Laboratory data

formula	refractive index (experimental)
MgB3O3(OH)5(H2O)5 (at 589 nm, kurnakovite)	1.508
Cu2Al2(AsO4)2(OH)4(H2O) (at 589 nm, luetheite, greatest principal value)	1.796